Values from experiment

formula, source, Poisson's ratio
"H2O (P63/mmc, ice Ih, 257 K)", measured, 0.325
Ta2O5 (film), measured, 0.29
"Ag (fully annealed bulk, 300 K)", measured, 0.369
"Al2O3 (R-3c, α, isotropic average)", measured, 0.234